Experimental results

Task: give the experimental result for LiAlSiO4 (P6422, β-eucryptite, average, for Si-O).
Answer: bond length 1.6 Å

Q: What bond length has been measured for Cu2.76Mo6S8 (R-3, rhombohedral, shortest intracluster distance, within Mo3 triangle, for Mo-Mo)?
A: 2.7 Å.

Task: give the experimental result for Au (cubic close-packed, for Au-Au).
Answer: bond length 2.9 Å

Task: give the experimental result for LaC2 (I4/mmm, CaC2 type, for La-C, 297 K).
Answer: bond length 2.6 Å